Experimental results

As measured, Ru (in the basal plane, 423 K) is found to have a linear thermal expansion coefficient of 6.1 10⁻⁶/K.